Values from experiment

V2.48Ga (Pm-3n, beta-W type (A15)) was studied experimentally, and its superconducting temperature equals 9.6 K.
As measured, ErRh4B4 (re-entrant, upper transition) is found to have a superconducting temperature of 8.7 K.
V3Si (Pm-3n, A15) was studied experimentally, and its superconducting temperature equals 17.1 K.
As measured, TaS2 (P63/mmc, 2H) is found to have a superconducting temperature of 0.8 K.
As measured, Nb0.6Ti0.4N0.60C0.33 (Fm-3m, B1 (NaCl), onset; metal ratio nominal, N and C contents analysed) is found to have a superconducting temperature of 15.4 K.
As measured, Tl0.5Bi0.5CaSr2Cu2O7 (nominal composition) is found to have a superconducting temperature of 83 K.
MgB2 (polycrystal, onset, AC susceptibility, iron-clad wire) was studied experimentally, and its superconducting temperature equals 37.18 K.
As measured, Bi2Sr2CaCu2O8 (Bi2212, optimally doped, oxygen excess, hole doping p about 0.155) is found to have a superconducting temperature of 94 K.
As measured, Nd1.85Ce0.15CuO4 (I4/mmm, T', reduced (Ar-annealed) crystal, oxygen content 4+y) is found to have a superconducting temperature of 25 K.
As measured, Bi2Sr2Ca2Cu3O10 (film, 2223, zero resistance, magnetron cosputtered film after annealing) is found to have a superconducting temperature of 96 K.
Be90Al10 (amorphous, vapour quenched) was studied experimentally, and its superconducting temperature equals 7.2 K.
Hg (solid, isotopically enriched, average mass 203.4) was studied experimentally, and its superconducting temperature equals 4.146 K.
Bi2Sr2CaCu2O8 (Bi2212, doped with 1.5% Co on Cu sites) was studied experimentally, and its superconducting temperature equals 65 K.
Sc0.8Y0.2Ni2B2C was studied experimentally, and its superconducting temperature equals 14.8 K.
As measured, Mo0.6Re0.395 is found to have a superconducting temperature of 10.6 K.
Bi2Sr2CuO6 (film, transition complete, overdoped) was studied experimentally, and its superconducting temperature equals 12 K.